Reported measurements

composition, source, unit cell
"K2TcI6 (powder, body-centered orthorhombic)", experimental, "a = 11.22 Å, b = 8 Å"
"ZnFe2O4 (Fd-3m, film, cubic spinel, as-sputtered in 27 mTorr O2, nanocrystalline)", experimental, a = 8.46 Å